Experimental results

compound & method & refractive index \\
\hline
Fe8Si2O10(OH)8 (at 589 nm, cronstedtite, middle principal value) & experiment & 1.8 \\
(NH4)3IrCl6(H2O) (at 589 nm, middle principal value) & experiment & 1.714 \\
Bi2Te4O11 (P21, at 589 nm, chekhovichite, least principal value) & experiment & 2.45 \\
Na3AlF6 (film, cryolite, visible region, evaporated film, approximate) & experiment & 1.35 \\
PbMoO4 (at 587.56 nm, along c, 292.65 K) & experiment & 2.2773 \\
KGd(WO4)2 (C2/c, at 1180 nm, monoclinic, middle principal value) & experiment & 1.979 \\
BaTiO3 (tetragonal, in the basal plane) & experiment & 2.48 \\
CuInS2 (I-42d, at 10000 nm, roquesite, along c) & experiment & 2.5225 \\
GaAs (near the band gap wavelength) & experiment & 3.65 \\
BaCO3 (Pnma, at 589 nm, witherite, aragonite type, vibration along c, least principal value) & experiment & 1.529 \\
SiO2 (at 589 nm, moganite, greatest principal value) & experiment & 1.531 \\
ZrSiO4 (I41/amd, zircon, average over directions, visible) & experiment & 1.95 \\
Hf (at 2384 nm, along c) & experiment & 1.48 \\
As2S3 (amorphous, at 580 nm, glass) & experiment & 2.6593 \\
Ca2SiO4 (at 589 nm, monoclinic, least principal value) & experiment & 1.717 \\
FeOHSO4(H2O)7 (at 589 nm, middle principal value) & experiment & 1.57 \\
Al2SO4(OH)4(H2O)7 (at 589 nm, aluminite, single listed index) & experiment & 1.464 \\
Al(OH)Si2O5(H2O)2 (at 589 nm, middle principal value) & experiment & 1.588 \\
SrF2(HF) (at 589 nm, least principal value) & experiment & 1.418 \\
Na3MgCl(CO3)2 (Fd-3, at 535 nm, northupite, Tl line, natural crystals) & experiment & 1.518 \\
ZnSe (at 10600 nm, Irtran-4 hot-pressed material) & experiment & 2.4 \\
SrF2 (at 538 nm) & experiment & 1.438 \\
ZrF4 (at 589 nm, monoclinic, middle principal value) & experiment & 1.59 \\
Zn3(PO4)2(H2O)4 (at 589 nm, middle principal value) & experiment & 1.582 \\
CaAl2Si2O8 (at 589 nm, anorthite, least principal value) & experiment & 1.574 \\
Bi12SiO20 (at 633 nm) & experiment & 2.55 \\
Na1.67Mg0.67Al10.33O17 (β''-alumina, in the basal plane) & experiment & 1.673 \\
BaCu3(VO4)2(OH)2 (C2/c, at 589 nm, vesignieite, middle principal value) & experiment & 2.129 \\
AgI & experiment & 2.2 \\
BaSi2O4(OH)2(H2O)2 (P21/c, at 589 nm, krauskopfite, greatest principal value) & experiment & 1.599 \\
MgCO3(H2O)3 (at 589 nm, nesquehonite, single listed value) & experiment & 1.501 \\
CdS (at 589 nm, uniaxial, in the basal plane) & experiment & 2.501 \\